Experimental results

According to lab measurements, AlSb ((110) face, n-type) has a work function of 4.86 eV. According to lab measurements, Ba (Im-3m, bcc (A2)) has a work function of 2.56 eV.